Researchers measured Dy3Al5O12 (Ia-3d, garnet) and found that its density is 6.15 g/cm³. Researchers measured CdTe (298 K) and found that its density is 5.9 g/cm³. When Ag2CdSnSe4 (orthorhombic) is measured, the density is 5.821 g/cm³. When BaSO4 is measured, the density is 4.476 g/cm³. Researchers measured Au2Bi (maldonite) and found that its density is 15.891 g/cm³. When Cu20Pb21Cl42(OH)40 (I4/mmm, cumengeite, specific gravity) is measured, the density is 4.67 g/cm³. When Al (Fm-3m, fcc, 99.996 mass% purity, 293 K) is measured, the density is 2.6984 g/cm³. When PuAl4 is measured, the density is 6.117 g/cm³. When Np is measured, the density is 20.46 g/cm³. Researchers measured Au (film, electroless deposit) and found that its density is 19.3 g/cm³. When Ni3(AsO4)2(H2O)8 (C2/m, monoclinic) is measured, the density is 3.07 g/cm³. When Cu3N (cubic, calculated density) is measured, the density is 6.12 g/cm³. When Cu (electrolytic copper, 99.9%) is measured, the density is 8.9 g/cm³. When Li3P (P63/mmc, hexagonal, calculated from X-ray cell) is measured, the density is 1.44 g/cm³. When Nd(OH)3 is measured, the density is 4.95 g/cm³. Researchers measured HBO2 (II, monoclinic) and found that its density is 2.045 g/cm³. Researchers measured Na2Ca(SO4)2(H2O)2 and found that its density is 2.64 g/cm³. Researchers measured B4Cl4 (P42/nmc, X-ray density) and found that its density is 1.724 g/cm³. Researchers measured Ba2Mn0.33In0.67UO6 (cubic perovskite type, from lattice constant) and found that its density is 7.52 g/cm³. When NiCl2 is measured, the density is 3.544 g/cm³. When WI2 is measured, the density is 6.799 g/cm³. Researchers measured Na3K6Ti2Al2Si8O26Cl3 (C2/m, altisite, X-ray density, natural) and found that its density is 2.67 g/cm³. Researchers measured H2O (Fd-3m, ice Ic) and found that its density is 0.933 g/cm³. Researchers measured SrS and found that its density is 3.643 g/cm³.